Laboratory data

[experimental] NaI (mean over range, 194 to 273 K): volume thermal expansion coefficient = 135 10⁻⁶/K
[experimental] Lu2(WO4)3 (Pbcn, orthorhombic, 473 to 1073 K): volume thermal expansion coefficient = -18 10⁻⁶/K
[experimental] NH4Cl (Pm-3m, CsCl type (B2), mean over range spanning the -30.6 C transition, 195 to 292 K): volume thermal expansion coefficient = 280 10⁻⁶/K
[experimental] K (220.8 K): volume thermal expansion coefficient = 205 10⁻⁶/K